Experimental results

In the laboratory, V (cI2) shows a unit cell of a = 3.028 Å.
In the laboratory, Zr7Ni10 (oC68, stoichiometric) shows a unit cell of a = 12.39 Å, b = 9.156 Å, c = 9.211 Å.
According to lab measurements, TcAl4 (WAl4 type) has a unit cell of a = 5.11 Å, b = 17 Å, c = 5.11 Å.
In the laboratory, SiC (β, fcc) shows a unit cell of a = 4.36 Å.
In the laboratory, FeHf2H3 (Fd-3m, NiTi2 type) shows a unit cell of a = 12.86 Å.
According to lab measurements, Ni60.4P2.5Sn37.1 (P63/mmc, Ni3Sn2 HT, InNi2 type, composition by EDX/WDS, annealed at 850 C) has a unit cell of a = 4.064 Å, c = 5.163 Å.
According to lab measurements, Na6Mg(SO4)4 (vanthoffite, 298 K) has a unit cell of a = 9.797 Å, b = 9.217 Å, c = 8.199 Å.
According to lab measurements, Sm4Bi2Te (I-43d, anti-Th3P4 type) has a unit cell of a = 9.899 Å.
According to lab measurements, LaTe3 (tetragonal) has a unit cell of a = 4.38 Å, c = 26.1 Å.
According to lab measurements, MnBi (P63/mmc, NiAs type, 300 K) has a unit cell of a = 4.287 Å, c = 6.126 Å.
In the laboratory, Zr5Ga4 (P63/mcm, Ti5Ga4 type) shows a unit cell of a = 8.35 Å, c = 5.757 Å.
According to lab measurements, Cu0.585Mn0.415 (Cu-phase solid solution) has a unit cell of a = 3.73 Å.
In the laboratory, PbTiO3 (ceramic, tetragonal perovskite, sintered at 800 C, 298 K) shows a unit cell of a = 3.903 Å.
In the laboratory, CuAsSe2 (film, sphalerite) shows a unit cell of a = 5.75 Å.
In the laboratory, CoSe2 (Pa-3, pyrite) shows a unit cell of a = 5.857 Å.
According to lab measurements, Rb2TeBr6 (298 K) has a unit cell of a = 10.773 Å.
In the laboratory, SnLa3C (Pm-3m, cubic antiperovskite) shows a unit cell of a = 5.133 Å.
In the laboratory, KFeSi2O6 (Fe-leucite, tetragonal, 298 K) shows a unit cell of a = 13.205 Å, c = 13.97 Å.
According to lab measurements, Co2.68Fe0.32Sn2S2 (trigonal, hexagonal axes) has a unit cell of a = 5.367 Å, c = 13.195 Å.
According to lab measurements, TeO2 (P41212, paratellurite) has a unit cell of a = 4.796 Å, c = 7.626 Å.
In the laboratory, UBe13 (Fm-3c, NaZn13 type) shows a unit cell of a = 10.272 Å.
According to lab measurements, P4S3I2 (triclinic) has a unit cell of a = 7.31 Å, b = 7.35 Å, c = 19.61 Å.
In the laboratory, MnU3O10 (pseudohexagonal, alpha-UO3-derived, pseudohexagonal cell, hydrothermally prepared) shows a unit cell of a = 3.75 Å, c = 4.12 Å.
According to lab measurements, Ho6Al3.33Se14 (hexagonal Ce6Al3.33S14 type) has a unit cell of a = 9.9 Å, c = 6.18 Å.